Experimental results

According to lab measurements, Ca4Si6O15(OH)2(H2O)5 (Fdd2, anomalous 11 Å tobermorite, kenotobermorite-4O (MDO1)) has a density of 2.46 g/cm³.
In the laboratory, Ag2SO3 shows a density of 5.4 g/cm³.
According to lab measurements, Ca3NbGa3Si2O14 (P321, langasite type, 298 K) has a density of 4.15 g/cm³.
According to lab measurements, Mo0.921Nb0.079 (298 K) has a density of 10.095 g/cm³.
In the laboratory, V (bcc, 293 K) shows a density of 5.96 g/cm³.
According to lab measurements, KNaCO3(H2O)6 (monoclinic) has a density of 1.633 g/cm³.
In the laboratory, KAlSi3O8 (sanidine) shows a density of 2.56 g/cm³.
In the laboratory, Na3Pb2(SO4)3Cl (hexagonal, calculated from X-ray cell, 298 K) shows a density of 4.544 g/cm³.
In the laboratory, AcPO4(H2O)0.5 (hexagonal) shows a density of 5.48 g/cm³.
According to lab measurements, KCd4Ga5S12 (hexagonal axes, rhombohedral, calculated from X-ray cell) has a density of 3.961 g/cm³.
According to lab measurements, ZnS (F-43m, polycrystal, zincblende) has a density of 4.086 g/cm³.
According to lab measurements, Ni (Fm-3m, fcc) has a density of 8.88 g/cm³.
According to lab measurements, LuFeO3 (Pnma, X-ray density) has a density of 8.46 g/cm³.
According to lab measurements, Si3N4 (ceramic, hot-pressed commercial grade, NC 132, 298 K) has a density of 3.25 g/cm³.
In the laboratory, K3Fe(CN)6 shows a density of 1.89 g/cm³.
According to lab measurements, Al (373 K) has a density of 2.69 g/cm³.